Measurements on Cu (for T, 723 to 1073 K) yield a diffusion prefactor D0 of 0.0061 cm²/s. Measurements on Mo0.111Ti0.889 (intrinsic diffusion coefficient, for Ti) yield a diffusion prefactor D0 of 0.0018 cm²/s. Measurements on Fe (α, paramagnetic, for Ni, 1083 to 1173 K) yield a diffusion prefactor D0 of 1.3 cm²/s. Measurements on W (for B, 1173 to 1573 K) yield a diffusion prefactor D0 of 1.3e-05 cm²/s.